Laboratory data

Al | experimental | shear modulus 25 GPa
Be | experimental | shear modulus 156 GPa
Ni (293 K) | experimental | shear modulus 76 GPa
SiC (single-crystal shear modulus on the glide plane) | experimental | shear modulus 136 GPa
Mg3.33Al1.34Si3.33O12 (majorite-pyrope garnet, 298 K) | experimental | shear modulus 92 GPa
SiC (polycrystal, α) | experimental | shear modulus 191 GPa
YS (Fm-3m, NaCl type, along [110]) | experimental | shear modulus 44 GPa
ZrC (carbon-deficient, C/Zr 0.89-0.94, 298 K) | experimental | shear modulus 172 GPa
Ni | experimental | shear modulus 74 GPa
Fe | experimental | shear modulus 84 GPa
Al (soft) | experimental | shear modulus 27 GPa
Mn | experimental | shear modulus 80 GPa